Values from experiment

Researchers measured CdTe (F-43m, zincblende, approximate, highest reported value, Hall, 300 K) and found that its hole mobility is 60 cm²/(V s). Researchers measured Bi2Te3 (lightly doped, 300 K) and found that its hole mobility is 400 cm²/(V s). When SrCu2O2 (film, 6.1e+17 carriers per cm³, p-type, K-doped, Hall) is measured, the hole mobility is 0.46 cm²/(V s). When GaAs0.96Bi0.04 (film, p-type, Be-doped) is measured, the hole mobility is 200 cm²/(V s). When CdSb (300 K) is measured, the hole mobility is 362 cm²/(V s). When CoO (activated, drift, 1620 K) is measured, the hole mobility is 0.4 cm²/(V s). Researchers measured Ge (bulk, maximum value) and found that its hole mobility is 1900 cm²/(V s). Researchers measured Hg0.79Cd0.21Te (77 K) and found that its hole mobility is 440 cm²/(V s). When C is measured, the hole mobility is 1400 cm²/(V s). Researchers measured Bi2Te3 (p-type, 300 K) and found that its hole mobility is 420 cm²/(V s). Researchers measured CdSnAs2 (6e+17 carriers per cm³, p-type) and found that its hole mobility is 190 cm²/(V s). When Ge (low-field) is measured, the hole mobility is 1900 cm²/(V s).